How wide is the band gap in Mg3Al2Si3O12? It's 8.7 eV. MgAl has a band gap of 0 eV. It is a metal.